AlH3 (monoclinic high-pressure phase, to cubic metallic Pm-3n phase) by measurement -> transition pressure 100 GPa
CaCO3 (R-3c, calcite (CaCO3-I), to CaCO3-II, on compression, 298 K) by measurement -> transition pressure 1.6 GPa